Values from experiment

According to lab measurements, ZrB (face-centered cubic) has a superconducting temperature of 3.3 K.
In the laboratory, YBa4Cu5O11 (maximum Tc, oxygen content 11-δ) shows a superconducting temperature of 91 K.
According to lab measurements, CaPd2P2 (I4/mmm, ThCr2Si2 type) has a superconducting temperature of 1 K.
In the laboratory, Cr0.80Os0.20 (cubic) shows a superconducting temperature of 2.5 K.